Measured properties

## RbPbCl3
Measured results
melting point: 440 °C

## SrLaGaO4
Measured results
melting point: 1520 °C

## YRe2 (P63/mmc, MgZn2 type, incongruent, peritectic)
Measured results
melting point: 2520 °C

## NaFeTiO4 (Pnma, approximate, in air)
Measured results
melting point: 1180 °C

## NaClO4
Measured results
melting point: 482 °C

## TiO2 (P42/mnm, rutile, in oxygen-rich atmosphere)
Measured results
melting point: 1879 °C

## Fe2Nb (P63/mmc, MgZn2 type Laves, congruent)
Measured results
melting point: 1630 °C

## V2C (orthorhombic)
Measured results
melting point: 2165 °C

## FeBr2(H2O)6
Measured results
melting point: 27 °C

## MgF2 (tetragonal)
Measured results
melting point: 1261 °C

## Be (approximate value)
Measured results
melting point: 1280 °C

## Si2H6
Measured results
melting point: -129.4 °C

## AmCl3
Measured results
melting point: 718 °C

## BaF2 (cubic)
Measured results
melting point: 1353 °C

## TaCo2 (λ2, congruent)
Measured results
melting point: 1650 °C

## BiBr3
Measured results
melting point: 219 °C

## LiBrO3 (orthorhombic)
Measured results
melting point: 260 °C

## V
Measured results
melting point: 1919 °C

## K (Im-3m, bcc)
Measured results
melting point: 64 °C

## Nb6Sn5 (incongruent, peritectic)
Measured results
melting point: 950 °C

## I2
Measured results
melting point: 113.3 °C

## Se (A8)
Measured results
melting point: 217 °C

## W (fiber)
Measured results
melting point: 3395 °C

## K2SnAs2S6
Measured results
melting point: 490 °C